Experiment gives Ni (for Cr, 1400 to 1600 K) an activation energy of diffusion of 273 kJ/mol.
Experiment gives SiO2 (amorphous, for Xe) an activation energy of diffusion of 297 kJ/mol.
Experiment gives Al2O3 (for Pu, 1473 to 1723 K) an activation energy of diffusion of 595.4 kJ/mol.
Experiment gives Al2O3 (polycrystal, for S, 1273 to 1473 K) an activation energy of diffusion of 194 kJ/mol.
Experiments find that Fe (γ, for Fe, 1444 to 1634 K) has an activation energy of diffusion of 284 kJ/mol.
Experiments find that Fe (γ, for Mn) has an activation energy of diffusion of 277 kJ/mol.
Experiment gives Fe0.94O (for Fe, 973 to 1613 K) an activation energy of diffusion of 122.88 kJ/mol.
Experiments find that Cu (for Sn, 973 to 1348 K) has an activation energy of diffusion of 187.6 kJ/mol.